- HgSe (F-43m, zincblende): static permittivity (experimental) 23
- Hg0.91Mn0.09Te (77 K): static permittivity (experimental) 20
- PbTe (paraelectric; small-field value at 77 K about twice as large, 300 K): static permittivity (experimental) 400
- NH4H2PO4 (at 0.98 GHz, along a, 298 K): static permittivity (experimental) 56
- K0.5Na0.5NbO3 (at 10 kHz, 298 K): static permittivity (experimental) 240
- Zn2Ti0.25Zr0.75O4 (β): static permittivity (experimental) 25
- K0.40Na0.60NbO3 (grown with internal stress): static permittivity (experimental) 600
- Si (high-resistivity): static permittivity (experimental) 12
- Mg1.92Cu0.08SiO4 (ceramic, forsterite, at microwave frequency): static permittivity (experimental) 6.3
- ZnS (at 10 kHz, 298 K): static permittivity (experimental) 8.4
- Ba(Ho0.5Ta0.5)O3 (ceramic, microwave frequency): static permittivity (experimental) 40
- Pb0.9Bi0.1ZrO3 (ceramic, orthorhombic perovskite, approximate value): static permittivity (experimental) 430
- NH4H2PO4 (L-cut plate, field normal to plate, 293 K): static permittivity (experimental) 42
- Li3(Mg0.98Co0.02)2NbO6 (ceramic, microwave frequency): static permittivity (experimental) 15
- CuI: static permittivity (experimental) 6.5
- S (orthorhombic, static, along a): static permittivity (experimental) 3.8
- H2O (ice, annealed, along c, 253 K): static permittivity (experimental) 112
- Pb0.45Ca0.55(Fe0.5(Nb0.96Ta0.04)0.5)O3 (ceramic, microwave frequency): static permittivity (experimental) 82
- AlN (ceramic, at 1 MHz, package material): static permittivity (experimental) 8.8
- Pb(Ti0.48Zr0.52)O3 (ceramic, perovskite, tetragonal, poled, clamped (constant strain), perpendicular to poling axis, in the basal plane): static permittivity (experimental) 612
- LiIO3 (α, hexagonal, clamped, along c, 253 K): static permittivity (experimental) 5.9
- BaTiO3 (ceramic, approximate, Pechini-method ceramic, 298 K): static permittivity (experimental) 2000
- Ba4.35Na1.65Nb9.65Ti0.35O30 (along c, 298 K): static permittivity (experimental) 47
- AlN (ceramic, at 2.45 GHz, 373 K): static permittivity (experimental) 9
- BaTiO3 (tetragonal (4mm), clamped, along c): static permittivity (experimental) 110
- Na2WO4 (ceramic, microwave frequency): static permittivity (experimental) 5.6
- C (Fd-3m, film, diamond, CVD diamond): static permittivity (experimental) 5.7
- ZnS (hexagonal, constant stress, in the basal plane): static permittivity (experimental) 8.7
- GeO2 (film, plasma-grown oxide on Ge): static permittivity (experimental) 6.4
- PbCd0.25Mn0.25Ta0.5O3 (ceramic, pyrochlore type, pseudocubic, at 200 kHz, 298 K): static permittivity (experimental) 220
- BaTiO3 (along c): static permittivity (experimental) 160
- InSb (298 K): static permittivity (experimental) 17